Experiment gives Mg2SiO4 (forsterite) an elastic constant C12 of 67 GPa. Experiments find that Hf (hexagonal, 298 K) has an elastic constant C12 of 77 GPa. Experiment gives Pd an elastic constant C12 of 174 GPa. Experiments find that Nb3Sn (24.5 at.% Sn, ultrasonic, 300 K) has an elastic constant C12 of 112 GPa. Experiment gives HgTe an elastic constant C12 of 37 GPa. Experiment gives BaF2 (300 K) an elastic constant C12 of 41 GPa. Experiments find that RbBr (cubic, 300 K) has an elastic constant C12 of 5 GPa. Experiments find that KAl0.6Cr0.4(SO4)2(H2O)12 (298 K) has an elastic constant C12 of 10 GPa. Experiments find that InSb (F-43m, zincblende, extrapolated to 0 K from 4.2 K, at 10 MHz, 0 K) has an elastic constant C12 of 38 GPa. Experiments find that UBe13 (uncertainty ±22 GPa, 298 K) has an elastic constant C12 of 7 GPa. Experiment gives Y (hexagonal, 75 K) an elastic constant C12 of 29 GPa. Experiment gives C (graphite) an elastic constant C12 of 139 GPa. Experiments find that CeB6 (Pm-3m, CsCl-type) has an elastic constant C12 of 16 GPa. Experiments find that InP (F-43m, zinc-blende, average of three measurements, 298 K) has an elastic constant C12 of 57 GPa. Experiment gives Ni2SiO4 (Fd-3m, spinel, 298 K) an elastic constant C12 of 155 GPa. Experiment gives InAs (cubic, 293 K) an elastic constant C12 of 45 GPa. Experiments find that Pb (296 K) has an elastic constant C12 of 42 GPa. Experiment gives ZnS (cubic) an elastic constant C12 of 65 GPa. Experiments find that MgO (Fm-3m, periclase (rocksalt), adiabatic, 298 K) has an elastic constant C12 of 96 GPa. Experiment gives Pb (cubic) an elastic constant C12 of 42 GPa. Experiment gives La2CuO4 (orthorhombic, axis 3 normal to Cu-O planes; in-plane axes 1 and 2 not distinguished, 297 K) an elastic constant C12 of 90 GPa. Experiment gives Al (Fm-3m, fcc, 300 K) an elastic constant C12 of 60 GPa. Experiments find that Al (Fm-3m, fcc, 298 K) has an elastic constant C12 of 62 GPa. Experiments find that Na0.76Ca0.24Al1.24Si2.76O8 (plagioclase, natural An24, finely twinned, treated as monoclinic, X=a Y=b Z=c*) has an elastic constant C12 of 39 GPa. Experiment gives AgMg (Pm-3m, B2, 298 K) an elastic constant C12 of 56 GPa. Experiment gives W (293 K) an elastic constant C12 of 205 GPa. Experiment gives AlPO4 (berlinite) an elastic constant C12 of 7.2 GPa. Experiments find that KCl (898 K) has an elastic constant C12 of 7.2 GPa. Experiments find that Co (P63/mmc, ε, hcp) has an elastic constant C12 of 159 GPa. Experiments find that InP (F-43m, zincblende) has an elastic constant C12 of 58 GPa. Experiment gives Li an elastic constant C12 of 12 GPa. Experiment gives Pb an elastic constant C12 of 44 GPa.